{"formula": "LiH (7Li isotope, 513 K)", "source": "measured", "density [g/cm³]": 0.7591}
{"formula": "Na2WTe4O12 (C2/c, X-ray density)", "source": "measured", "density [g/cm³]": 5.66}
{"formula": "Ag4(S3N2O2)9(AsF6)4(SO2) (R3c, X-ray density)", "source": "measured", "density [g/cm³]": 2.55}
{"formula": "RbIBr2", "source": "measured", "density [g/cm³]": 3.84}
{"formula": "GaSb (F-43m, sphalerite, X-ray density)", "source": "measured", "density [g/cm³]": 5.65}
{"formula": "W (approximate value, 298 K)", "source": "measured", "density [g/cm³]": 19.3}
{"formula": "Hf (contains up to 1 wt% Zr)", "source": "measured", "density [g/cm³]": 13.09}
{"formula": "H2O (Fd-3m, ice Ic)", "source": "measured", "density [g/cm³]": 0.933}
{"formula": "Cr (film, sputtered)", "source": "measured", "density [g/cm³]": 7.2}
{"formula": "IrSbS (pyrite type, ordered, 298 K)", "source": "measured", "density [g/cm³]": 10.45}
{"formula": "CaAl2Si2O8 (anorthite, specific gravity of mineral)", "source": "measured", "density [g/cm³]": 2.74}
{"formula": "NaLiZnS2 (calculated from X-ray cell)", "source": "measured", "density [g/cm³]": 2.885}